Values from experiment

Pb (native lead, cubic, specific gravity) by measurement -> density 11.4 g/cm³
(MgCO3)3Mg(OH)2(H2O)3 (hydromagnesite, orthorhombic) by measurement -> density 2.2 g/cm³
Na2Si4O8(OH)2(H2O)4 (P21/c, makatite, calculated from X-ray cell) by measurement -> density 2.05 g/cm³
TaB2 by measurement -> density 12.5 g/cm³